Experimental results

According to lab measurements, NH3 (solid) has a heat of fusion of 5.52 kJ/mol.
In the laboratory, Zn (P63/mmc, hcp) shows a heat of fusion of 6.7 kJ/mol.
In the laboratory, Zn3P2 shows a heat of fusion of 163.2 kJ/mol.
In the laboratory, KNO3 shows a heat of fusion of 10 kJ/mol.
According to lab measurements, Li2CrO4 has a heat of fusion of 30.5 kJ/mol.
According to lab measurements, Pt (fcc) has a heat of fusion of 21.84 kJ/mol.
According to lab measurements, H2SeO4 has a heat of fusion of 14.43 kJ/mol.
In the laboratory, KOH shows a heat of fusion of 9.4 kJ/mol.